Measured properties

When Cu (pure, 293 K) is measured, the thermal conductivity is 395 W/(m K).